Experimental results

Rb (at 633 nm) was studied experimentally, and its refractive index equals 0.08.

NaCl (at 1179 nm) was studied experimentally, and its refractive index equals 1.53.

CeO2 (film, sputtered film, visible range) was studied experimentally, and its refractive index equals 2.5.

Na2HPO4(H2O)12 (Cc, at 589 nm, monoclinic, least principal value) was studied experimentally, and its refractive index equals 1.432.

MgAl2O4 (at 589 nm, 293 K) was studied experimentally, and its refractive index equals 1.7274.

As measured, CaSi3Al2O10 (at 589 nm, dehydrated scolecite, scolecite after loss of all water, middle principal value) is found to have a refractive index of 1.541.

As measured, Nd0.05Y0.95Al3(BO3)4 (at 436 nm, in the basal plane) is found to have a refractive index of 1.797.

As measured, SnO2 (film, rf sputtered in pure Ar) is found to have a refractive index of 2.07.